Experimental results

Co75Si15B10 (amorphous) | measured | Vickers hardness 8.912 GPa
WC | measured | Vickers hardness 17 GPa
(ZrO2)0.97(Y2O3)0.03 (ceramic, tetragonal, co-precipitated starting powder) | measured | Vickers hardness 12.4 GPa
B4C (approximate value) | measured | Vickers hardness 30 GPa
MoS2 (hexagonal, microhardness, prism plane) | measured | Vickers hardness 8.82 GPa
SiC (ceramic, hot-pressed) | measured | Vickers hardness 25 GPa
SiC (ceramic, 2.2 wt% Al4C3 additive, hot pressed 2200 C, mixed polytypes) | measured | Vickers hardness 21.7 GPa
Si (silicon phase in silicon-infiltrated SiC) | measured | Vickers hardness 12 GPa
Ti (polycrystal, isostatically pressed and sintered powder, 95-98% dense, 298 K) | measured | Vickers hardness 2.903 GPa
CrB2 (P6/mmm, C32, 50 g load) | measured | Vickers hardness 17.7 GPa
Mo2C (β, hexagonal) | measured | Vickers hardness 16.6 GPa
TiC | measured | Vickers hardness 26 GPa
Hf2SnC (polycrystal) | measured | Vickers hardness 3.8 GPa
Ti (load 2 N) | measured | Vickers hardness 2.6 GPa
Si3N4 (ceramic, sintered, 50-400 N loads, 298 K) | measured | Vickers hardness 10.4 GPa
HfC (ceramic) | measured | Vickers hardness 25 GPa
(MgO)(Al2O3)1.21 (Fd-3m, ceramic, spinel, 0.20 at.% Li, 86 nm grains, about 95% dense) | measured | Vickers hardness 14.2 GPa
SiC | measured | Vickers hardness 25.48 GPa
B4C | measured | Vickers hardness 35.8 GPa
Y4Al2O9 (ceramic, YAM, monoclinic, 100 N load, dense) | measured | Vickers hardness 4.3 GPa
SiC (ceramic, mainly 6H, hot pressed at 2100 C with 0.5 wt% B4C and 2 wt% C, density 3.19 g/cm3, 298 K) | measured | Vickers hardness 25.7 GPa
CuAl2 (polycrystal, θ, 49 N load) | measured | Vickers hardness 4.26 GPa
Cr2AlC (polycrystal, grain size 27 um, load 300 N, 298 K) | measured | Vickers hardness 2.5 GPa
B (α (rhombohedral)) | measured | Vickers hardness 42 GPa